According to lab measurements, Y2Fe14B (P42/mnm, 4.2 K) has a magnetic anisotropy constant of 0.77 MJ/m³.
According to lab measurements, CoFe2O4 (300 K) has a magnetic anisotropy constant of 0.2 MJ/m³.
According to lab measurements, BaFe12O19 (P63/mmc, film, M-type hexaferrite (magnetoplumbite), sputtered perpendicular film) has a magnetic anisotropy constant of 0.32 MJ/m³.
According to lab measurements, Fe3C (298 K) has a magnetic anisotropy constant of 0.45 MJ/m³.
According to lab measurements, Co (K1, uniaxial, 293 K) has a magnetic anisotropy constant of 0.43 MJ/m³.
In the laboratory, Dy (hcp, approximate, c axis hard, 4.2 K) shows a magnetic anisotropy constant of -50 MJ/m³.
In the laboratory, BaFe12O19 (ceramic, K1, sintered 2 h at 1200 C) shows a magnetic anisotropy constant of 0.22 MJ/m³.
In the laboratory, Sm3Fe5O12 (80 K) shows a magnetic anisotropy constant of -0.12 MJ/m³.
In the laboratory, SmCo4B shows a magnetic anisotropy constant of 30.2 MJ/m³.
According to lab measurements, Ba4Zn2Fe36O60 (U-type hexaferrite, 300 K) has a magnetic anisotropy constant of 0.14 MJ/m³.
According to lab measurements, Mn0.28Zn0.19Fe2.53O4 (200 K) has a magnetic anisotropy constant of -0.0196 MJ/m³.
According to lab measurements, Fe0.1Ni0.9 (K1; composition in %, 293 K) has a magnetic anisotropy constant of -0.0007 MJ/m³.
According to lab measurements, NiFe2O4 (spinel, K1, 298 K) has a magnetic anisotropy constant of -0.007 MJ/m³.
In the laboratory, Co0.0225Mg0.75Mn0.53Fe1.71O3.9825 (Fd-3m, spinel, K1, 198 K) shows a magnetic anisotropy constant of -0.0011 MJ/m³.
In the laboratory, Ni80Fe20 (Fm-3m, fcc) shows a magnetic anisotropy constant of 0.00027 MJ/m³.
According to lab measurements, MgFe2O4 has a magnetic anisotropy constant of -0.004 MJ/m³.